Laboratory data

| composition | elastic constant C44 [GPa], lab-measured |
|---|---|
| InSb (F-43m, zincblende, adiabatic, 298 K) | 30.19 |
| KMnF3 (perovskite, 293 K) | 27.27 |